Measurements on SiC (ceramic, beta, sintered, about 93% dense, 298 K) yield a thermal conductivity of 71 W/(m K). By experiment, one obtains for SiC (F-43m, polycrystal, beta, CVD, 298 K) a thermal conductivity of 198 W/(m K). Measurements on Mg2Si (lattice part, 298 K) yield a thermal conductivity of 7.9 W/(m K). Measurements on La (total, at twice the Debye temperature) yield a thermal conductivity of 15 W/(m K). By experiment, one obtains for La2Zr2O7 (ceramic, 1073 K) a thermal conductivity of 1.55 W/(m K). By experiment, one obtains for C (film, graphene, suspended, 2 layers, approximate value, in the basal plane, 298 K) a thermal conductivity of 2800 W/(m K). Measurements on SiN1.1 (film, low-stress nitride, microscale samples) yield a thermal conductivity of 3.2 W/(m K). Measurements on W (1273 K) yield a thermal conductivity of 125 W/(m K).